Table 1. Band-gap energy of some solids
Material	E_g (eV)
zinc telluride	2.26
zinc indium telluride (ZnIn2Te4)	1.4